Laboratory data

As measured, Ir (heat of sublimation) is found to have a cohesive energy of 662.1 kJ/mol.
As measured, Tl (hcp, atomisation enthalpy at 298 K, 298 K) is found to have a cohesive energy of 179.9 kJ/mol.
Ne (fcc) was studied experimentally, and its cohesive energy equals 1.88 kJ/mol.
As measured, U (enthalpy of atomization at 298 K, 298 K) is found to have a cohesive energy of 523 kJ/mol.
Ba (sublimation enthalpy) was studied experimentally, and its cohesive energy equals 182 kJ/mol.
As measured, Tc (0 K) is found to have a cohesive energy of 680 kJ/mol.
As measured, Ag (Fm-3m, A1 (fcc), enthalpy of sublimation at 298 K, 298 K) is found to have a cohesive energy of 284.1 kJ/mol.
Co (0 K) was studied experimentally, and its cohesive energy equals 427 kJ/mol.
As measured, Mo (atomisation enthalpy at 298 K, 298 K) is found to have a cohesive energy of 658 kJ/mol.
As measured, Cd (atomization enthalpy at 0 K, 0 K) is found to have a cohesive energy of 112 kJ/mol.
As measured, K (bcc, atomization enthalpy at 298 K, 298 K) is found to have a cohesive energy of 89.2 kJ/mol.
As measured, Fe (enthalpy of atomization from standard state, 298 K) is found to have a cohesive energy of 404.6 kJ/mol.
Y (enthalpy of formation of the gas at 298 K, 298 K) was studied experimentally, and its cohesive energy equals 421.3 kJ/mol.
C (enthalpy of atomisation at 298 K, not 0 K, 298 K) was studied experimentally, and its cohesive energy equals 716.67 kJ/mol.
Cs (enthalpy of atomization at 25 °C, 298 K) was studied experimentally, and its cohesive energy equals 78 kJ/mol.
As measured, Rb (Im-3m, bcc, standard enthalpy of atomisation) is found to have a cohesive energy of 82 kJ/mol.
As measured, Si (atomisation enthalpy) is found to have a cohesive energy of 455.6 kJ/mol.
As measured, Mn (enthalpy of atomization) is found to have a cohesive energy of 285 kJ/mol.
As measured, Ti (heat of sublimation at 298 K, 298 K) is found to have a cohesive energy of 473 kJ/mol.
As measured, Pr (standard enthalpy of atomisation) is found to have a cohesive energy of 373 kJ/mol.
Pu (enthalpy of sublimation at 25 C, 298 K) was studied experimentally, and its cohesive energy equals 343.7 kJ/mol.
LiI (298 K) was studied experimentally, and its cohesive energy equals 536.62 kJ/mol.
As measured, Ti (standard enthalpy of atomisation, 298 K) is found to have a cohesive energy of 470 kJ/mol.
As measured, Fe (standard atomization enthalpy) is found to have a cohesive energy of 418 kJ/mol.
Ti (standard sublimation enthalpy, 298 K) was studied experimentally, and its cohesive energy equals 473.4 kJ/mol.
Rh (enthalpy of atomization at 298 K, 298 K) was studied experimentally, and its cohesive energy equals 556.9 kJ/mol.
As measured, PbO (298 K) is found to have a cohesive energy of 661.5 kJ/mol.
Ir (sublimation enthalpy at 25 C, 298 K) was studied experimentally, and its cohesive energy equals 690 kJ/mol.
Al (enthalpy of atomization at 25 C, 298 K) was studied experimentally, and its cohesive energy equals 324 kJ/mol.
As measured, Ni (enthalpy of atomisation at 298 K, 298 K) is found to have a cohesive energy of 429.3 kJ/mol.
As measured, C (graphite, enthalpy of atomisation) is found to have a cohesive energy of 716 kJ/mol.
Ru (enthalpy of atomization at 298 K, 298 K) was studied experimentally, and its cohesive energy equals 669 kJ/mol.